Laboratory data

- Ge (positive Au state (Au+/Au0), donor-like, substitutional, for Au): defect level above the valence band (experimental) 0.05 eV
- Si (0/+, interstitial Mn, for Mn-B pair): defect level above the valence band (experimental) 0.55 eV
- Si (interstitial, for Fe): defect level above the valence band (experimental) 0.385 eV
- Si (second Au level, for Au): defect level above the valence band (experimental) 0.62 eV